Reported measurements

| compound | unit cell, experimental |
|---|---|
| Ag0.972Pb0.028 (Fm-3m, fcc (A1), solid solution at solubility limit) | a = 4.102 Å |
| Ce3I(SiS4)2 (monoclinic) | b = 7.85 Å |
| (ZrO2)0.97(Y2O3)0.03 (P42/nmc, tetragonal, fluorite-type non-primitive cell, 873 K) | a = 5.13 Å, c = 5.207 Å |
| Ni4B3 (orthorhombic) | a = 11.96 Å, b = 2.98 Å, c = 6.57 Å |
| TiH (P42/n, γ, fct, precipitates in alpha-Ti matrix, face-centred tetragonal cell) | a = 4.21 Å, c = 4.6 Å |
| La0.64Ti0.92Nb0.08O2.99 (P4/mmm, powder, A-site-deficient double perovskite, tetragonal, 769 K) | a = 3.883 Å, c = 7.868 Å |
| (La0.98Ba0.02)2CuO4 (orthorhombic) | a = 3.786 Å, b = 3.811 Å, c = 13.17 Å |
| Y2Ba4Cu7O15 (Y-247) | a = 3.833 Å, b = 3.878 Å, c = 50.59 Å |
| Co2Si (C37) | a = 7.1 Å, b = 4.91 Å, c = 3.73 Å |
| Te (hexagonal (trigonal symmetry)) | a = 4.45 Å, c = 5.91 Å |
| MnMoO4 (MnMoO4 II (high-pressure, monoclinic), quenched to ambient conditions) | a = 4.82 Å |
| I2 (orthorhombic, A14) | a = 4.801 Å, b = 7.263 Å, c = 9.791 Å |